formula	bulk modulus (experimental) [GPa]
Ca3Al2(SiO4)3 (Ia-3d, grossular garnet, adiabatic, 1000 K)	157.5
NaF (298 K)	45.6
AgBr (from single-crystal elastic constants, 298 K)	40.8
TlBr (Pm-3m, CsCl type, adiabatic, 293 K)	22.47